For Y4S3(Si2O7), the energy gap is 3.6 eV.

Ge0.8Si0.2 and Mg3Al2Si3O12 have energy gaps of 0.86 and 8.7 eV, respectively.

The energy gap of TaGe1.5Si0.5 is 0 eV, as it is metallic.